Some typical values of the band gap are 0 eV for BaOs4P12, 3.22 eV for BaTiO3, 0 eV for VBe12, 0 eV for ReBe22, 0 eV for MoBe12 and 2.8 eV for BeTe.